Experimental results

Task: give the experimental result for BaTiO3 (4mm).
Answer: ferroelectric Curie temperature 120 °C

Task: give the experimental result for Bi4Ti3O12 (ceramic, bismuth layer-structured, m = 3).
Answer: ferroelectric Curie temperature 683 °C

Task: give the experimental result for LiTaO3 (approximate).
Answer: ferroelectric Curie temperature 610 °C

Task: give the experimental result for LiNbO3 (approximate; varies strongly with melt stoichiometry).
Answer: ferroelectric Curie temperature 1150 °C